Values from experiment

Experiments find that Na2Fe(CN)5NO(H2O)2 (at 589 nm, middle principal value) has a refractive index of 1.575.
Experiments find that Al2O3 (at 643.85 nm, sapphire, in the basal plane, 297 K) has a refractive index of 1.7655.
Experiments find that RbNa3(MoO4)2(H2O)9 (along c) has a refractive index of 1.5895.
Experiment gives Ta (at 632.8 nm) a refractive index of 2.3.
Experiments find that La2O3 has a refractive index of 2.
Experiment gives Al2(SO4)(OH)4(H2O)5 (at 589 nm, meta-aluminite, least principal value) a refractive index of 1.497.
Experiments find that PbS (Fm-3m, rock-salt) has a refractive index of 4.
Experiments find that Bi12SiO20 has a refractive index of 2.5.
Experiments find that Li2SO4(H2O) (P21, at 589 nm, greatest principal value) has a refractive index of 1.483.
Experiments find that Na2V6O16(H2O)3 (at 589 nm, barnesite, least principal value) has a refractive index of 1.797.
Experiment gives Al(OH)3 (P21/c, at 589 nm, bayerite, average index) a refractive index of 1.583.
Experiments find that Cu(UO2)2(PO4)2(H2O)8 (P4/n, at 589 nm, meta-torbernite, along c) has a refractive index of 1.626.
Experiment gives K2(UO2)2(VO4)2(H2O)3 (at 589 nm, carnotite, middle principal value) a refractive index of 1.925.
Experiment gives CaSO4(H2O)2 (at 535 nm, gypsum, middle principal value) a refractive index of 1.5251.
Experiments find that As40S30Se30 (amorphous, film, at 632.8 nm, after light exposure, film under 100 nm thick) has a refractive index of 2.94.
Experiments find that Mo (at 443 nm) has a refractive index of 3.08.
Experiments find that GaAs (near laser diode emission) has a refractive index of 3.5.
Experiment gives Y2O3 (Ia-3, at 1050 nm, cubic C-type (bixbyite)) a refractive index of 1.89.
Experiments find that Zn4(PO4)2(OH)2(H2O)3 (at 589 nm, spencerite, least principal value) has a refractive index of 1.586.
Experiment gives Sr (film, at 404.6 nm, evaporated) a refractive index of 0.55.
Experiments find that Ca4MgAl4(PO4)6(OH)4(H2O)12 (C2/c, at 589 nm, montgomeryite, middle principal value) has a refractive index of 1.578.
Experiment gives Zn2(AsO4)OH (at 589 nm, adamite, natural, reddish, Mapimi, may contain Co, greatest principal value) a refractive index of 1.76.
Experiments find that CuSO4(H2O)7 (at 589 nm, greatest principal value) has a refractive index of 1.49.
Experiment gives KH2PO4 (I-42d, at 589 nm, tetragonal, in the basal plane) a refractive index of 1.511.
Experiments find that BaCl2(H2O)2 (monoclinic, yellow light, least principal value) has a refractive index of 1.635.
Experiment gives Ir3Si5 (film, at 400 nm, polycrystalline film) a refractive index of 2.964.
Experiments find that (NH4)2NaFe(CN)6 (at 589 nm, least principal value) has a refractive index of 1.584.
Experiments find that ZnGeP2 (at 10600 nm, in the basal plane, 293 K) has a refractive index of 3.07.
Experiment gives TiO2 (at 760 nm) a refractive index of 2.49.
Experiment gives AlAs (F-43m, at 820 nm, sphalerite) a refractive index of 3.
Experiment gives K2CrO4 (Pnma, at 589 nm, H1_6, middle principal value) a refractive index of 1.7261.
Experiment gives SnSe (long-wavelength limit, n infinity) a refractive index of 3.595.